Reported measurements

## Fe0.8562Ni0.1438 (polycrystal, for Ni, 1193 to 1513 K)
Experimental results
activation energy of diffusion: 270.5 kJ/mol

## Fe (polycrystal, α and β, α phase stabilised by 1 wt% Be, for Be, 1073 to 1773 K)
Experimental results
activation energy of diffusion: 218.1 kJ/mol

## NaCl (for Cl)
Experimental results
activation energy of diffusion: 199.7 kJ/mol

## Co0.8976Mn0.1024 (polycrystal, for Mn, 1176 to 1421 K)
Experimental results
activation energy of diffusion: 263.3 kJ/mol

## SiO2 (amorphous, molecular water, from profiles via diffusion-reaction model, for H2O, 473 to 1473 K)
Experimental results
activation energy of diffusion: 70 kJ/mol

## Fe0.88Zn0.12 (α, chemical diffusion, paramagnetic region, for Zn, 1072 to 1169 K)
Experimental results
activation energy of diffusion: 218.1 kJ/mol

## Fe (γ, for H, 1184 to 1667 K)
Experimental results
activation energy of diffusion: 47.3 kJ/mol

## Al2O3 (polycrystal, for Pm, 1623 to 1813 K)
Experimental results
activation energy of diffusion: 657 kJ/mol